## CoCO3 (R-3c, canted, weak ferromagnetic moment)
Measured results
magnetic order: antiferromagnetic

## Cr0.98Rh0.02 (single-phase alloy)
Measured results
magnetic order: antiferromagnetic

## CrI3 (film, exfoliated bilayer, layered antiferromagnetic, zero field)
Measured results
magnetic order: antiferromagnetic

## Fe2SiS4 (Pnma, olivine, antiferromagnetic between 32 and 126 K)
Measured results
magnetic order: ferrimagnetic